{"formula": "NpO2 (298 K)", "source": "experimental", "standard entropy [J/(mol K)]": 80.35}
{"formula": "Zn (298 K)", "source": "experimental", "standard entropy [J/(mol K)]": 41.4}
{"formula": "GeSb6Te10 (layered tetradymite-like, silver-saturated, extrapolated from 455-505 K, 298 K)", "source": "experimental", "standard entropy [J/(mol K)]": 805.02}
{"formula": "W (298 K)", "source": "experimental", "standard entropy [J/(mol K)]": 33.48}
{"formula": "Ca3Al2Si3O12 (grossular, synthetic sample, 298 K)", "source": "experimental", "standard entropy [J/(mol K)]": 260.12}
{"formula": "Na3As (298.15 K)", "source": "experimental", "standard entropy [J/(mol K)]": 130}
{"formula": "Ce2O3 (298 K)", "source": "experimental", "standard entropy [J/(mol K)]": 150.6}
{"formula": "Li2TiO3 (298 K)", "source": "experimental", "standard entropy [J/(mol K)]": 92.05}
{"formula": "CaCl2", "source": "experimental", "standard entropy [J/(mol K)]": 104.6}
{"formula": "V (298 K)", "source": "experimental", "standard entropy [J/(mol K)]": 29.35}
{"formula": "CuCl (298.15 K)", "source": "experimental", "standard entropy [J/(mol K)]": 87.6}
{"formula": "KBH4 (298 K)", "source": "experimental", "standard entropy [J/(mol K)]": 106.3}
{"formula": "Fe3O4 (298 K)", "source": "experimental", "standard entropy [J/(mol K)]": 145.3}
{"formula": "UO2.25 (orthorhombic, 298 K)", "source": "experimental", "standard entropy [J/(mol K)]": 84}
{"formula": "NaOH (298 K)", "source": "experimental", "standard entropy [J/(mol K)]": 64}
{"formula": "Ag2FeGeSe4 (second of two phase regions, 298 K)", "source": "experimental", "standard entropy [J/(mol K)]": 327.3}